Measured properties

[experimental] Ni ((111) face, for H2): heat of adsorption = 23 kcal/mol
[experimental] CoCl2 (zero surface coverage, for 1-hexyne, 323 to 353 K): heat of adsorption = 13.6 kcal/mol
[experimental] Ni (powder, initial heat, metal powder, for H2): heat of adsorption = 27 kcal/mol
[experimental] Ni (film, initial heat, low coverage, evaporated film, for O2): heat of adsorption = 107 kcal/mol
[experimental] C (powder, graphite, graphitized carbon black Sterling MTG, isosteric, zero coverage, for C3H8): heat of adsorption = 6.26 kcal/mol
[experimental] W ((110) face, initial heat, for H2): heat of adsorption = 33 kcal/mol
[experimental] Ni ((111) face, initial heat, for CO): heat of adsorption = 27 kcal/mol
[experimental] Pd ((111) face, binding energy of adsorbate to surface, for CO): heat of adsorption = 34 kcal/mol
[experimental] C (powder, graphite, graphitized carbon black, isosteric heat, for cis-hept-2-ene): heat of adsorption = 10.3 kcal/mol
[experimental] Ir ((111) face, bond energy per adsorbed atom, for O): heat of adsorption = 93 kcal/mol
[experimental] Nb (atomically clean surface, for N): heat of adsorption = 175 kcal/mol
[experimental] Ni ((111) face, isosteric, zero-coverage limit, for CO): heat of adsorption = 30 kcal/mol
[experimental] C (powder, graphite, graphitized carbon black Sterling MTG, isosteric, zero coverage, for C6H6): heat of adsorption = 9.87 kcal/mol
[experimental] Ir ((111) face, fcc, for H): heat of adsorption = 63 kcal/mol
[experimental] Cr2O3 (chemisorption, at -183 C, for N2, 90 K): heat of adsorption = 8 kcal/mol
[experimental] W ((110) face, bond energy relative to gaseous O atom, for O): heat of adsorption = 139 kcal/mol
[experimental] ThO2 (van der Waals adsorption, for C2H5OH, 325 to 373 K): heat of adsorption = 10 kcal/mol
[experimental] Pt ((111) face, atomic adsorption, per adatom relative to free atom, for N): heat of adsorption = 116 kcal/mol
[experimental] Pd ((100) face, zero-coverage limit, most tightly bound state, for CO): heat of adsorption = 38 kcal/mol
[experimental] Ta (initial differential heat, zero-coverage limit, for C2H4): heat of adsorption = 138 kcal/mol
[experimental] Cr2O3 (largely chemisorption, for O2, 273 K): heat of adsorption = 50 kcal/mol
[experimental] Ta (for N2): heat of adsorption = 140 kcal/mol
[experimental] Pt ((100) face, fcc, initial heat, low coverage, for CO): heat of adsorption = 38 kcal/mol
[experimental] Pd (film, initial heat, dissociative chemisorption, per mole H2, for H2): heat of adsorption = 27 kcal/mol
[experimental] Ni ((100) face, low coverage, per adsorbed atom, for C): heat of adsorption = 171 kcal/mol
[experimental] NiO (initial heat, fast chemisorption, for O2): heat of adsorption = 54 kcal/mol
[experimental] Ru (metal-atom bond strength, relative to free gas atom, for O): heat of adsorption = 96 kcal/mol
[experimental] C (powder, graphite, graphitized thermal carbon black, for cyclohexane, 373 K): heat of adsorption = 8.7 kcal/mol
[experimental] Pd ((111) face, initial, low coverage, for CO): heat of adsorption = 34 kcal/mol
[experimental] Ni ((111) face, for CO): heat of adsorption = 26 kcal/mol
[experimental] W (atomically clean surface, for N): heat of adsorption = 155 kcal/mol
[experimental] Co ((0001) face, desorption energy, for CO): heat of adsorption = 25 kcal/mol